Experimental results

K (80 K) was studied experimentally, and its thermal conductivity equals 108 W/(m K).